Laboratory data

formula	band gap (measured) [eV]
TiO2 (P42/mnm, rutile, approximate value)	3.0
CdTe (direct, 298 K)	1.6
SrHgSnSe4 (orthorhombic)	2.07
CdS (film, cubic, undoped, n-type, electron-beam evaporated)	2.43
Ag2SnTe3 (electrical)	0.08
K3Ta3B2O12 (powder, polymerisable complex gel synthesis)	4.0
Bi0.83Sb0.17 (thermal gap, from low-temperature resistance, resistance vs temperature)	0.02
In0.22Ga0.78As (film)	1.1
SrTiO3 (Pm-3m, cubic perovskite)	3.22
LuRhO3	2.2
Si3N4 (amorphous, film, LPCVD at 700-800 C, 4-8 at.% H)	5.0
SnO2 (P42/mnm, rutile, approximate value, 0 K)	3.7
InAs	0.41
Cu2ZnSnSe4 (kesterite, approximate value, photoluminescence, 298 K)	1.0
Cd2B2S5	2.55
Si (amorphous, approximate value)	1.6